Measured properties

When ThGeO4 (I41/amd, zircon) is measured, the bulk modulus is 186 GPa.

When Si (isentropic) is measured, the bulk modulus is 97.88 GPa.

Researchers measured CaGeO3 (perovskite, isotropic aggregate) and found that its bulk modulus is 198 GPa.

Researchers measured NaCl (Fm-3m, halite) and found that its bulk modulus is 25.2 GPa.

Researchers measured Ni (120 K) and found that its bulk modulus is 186.6 GPa.

Researchers measured Mg1.82Fe0.18SiO4 (ringwoodite, adiabatic) and found that its bulk modulus is 188 GPa.

When HfO2 (Pnma, PbCl2 type) is measured, the bulk modulus is 340 GPa.

Researchers measured CdF2 (adiabatic) and found that its bulk modulus is 105.4 GPa.

When LiH (adiabatic, 298 K) is measured, the bulk modulus is 32.35 GPa.

When Ca0.89Na0.11Al1.89Si2.11O8 (P-1, plagioclase I-1, isothermal, K' fixed at 4) is measured, the bulk modulus is 74.1 GPa.

When LiF is measured, the bulk modulus is 62.1 GPa.

When Ta (adiabatic) is measured, the bulk modulus is 190 GPa.

Researchers measured MgAl2O4 (Fd-3m, spinel (normal), isothermal, K' fixed at 4) and found that its bulk modulus is 194 GPa.

Researchers measured Al2O3 (trigonal, Reuss value from single-crystal elastic constants, 298 K) and found that its bulk modulus is 251.9 GPa.

Researchers measured Tl (isothermal, 298 K) and found that its bulk modulus is 35.9 GPa.

Researchers measured Cu (adiabatic, Voigt-Reuss-Hill average, 298 K) and found that its bulk modulus is 144.9 GPa.